- K2As2F10O(H2O) (for As-F): bond length (experimental) 1.7 Å
- BN (hexagonal, graphite-type, for B-N): bond length (experimental) 1.45 Å
- Pu5Os3 (I4/mcm, W5Si3 type, for Pu-Pu): bond length (experimental) 2.83 Å
- ThCl4 (β, four nearest of eight neighbours, for Th-Cl): bond length (experimental) 2.72 Å
- CaAl12O19 (P63/mmc, hexagonal, shorter of two Ca-O distances, for Ca-O): bond length (experimental) 2.712 Å
- PtSb2 (Pa-3, pyrite type, for Sb-Sb, 298 K): bond length (experimental) 2.79 Å
- VN (Fm-3m, NaCl type, for V-N): bond length (experimental) 2.06 Å
- CaBiOF(CO3) (kettnerite, four equal distances, for Bi-O): bond length (experimental) 2.29 Å
- BaNi2(PO4)2 (O bonded to Ni, for P-O): bond length (experimental) 1.57 Å
- Ga0.49In0.51P (film, ordered, grown at 700 C, for Ga-P): bond length (experimental) 2.378 Å
- NiSO4(H2O)6 (for O-H): bond length (experimental) 0.975 Å
- YBa2Cu3O7 (Ba-O(1), for Ba-O): bond length (experimental) 2.91 Å
- Na4Cr(CN)6(H2O)10 (P21/c, for Cr-C, 173 K): bond length (experimental) 2.053 Å
- Zn2(PO4)OH (mean over PO4 tetrahedra, for P-O): bond length (experimental) 1.53 Å
- (NH4)2Te(S2O3)2 (P21/c, monoclinic, Te-S4 bond, for Te-S): bond length (experimental) 2.35 Å
- NH4IO3 (mean of three short bonds, for I-O): bond length (experimental) 1.8 Å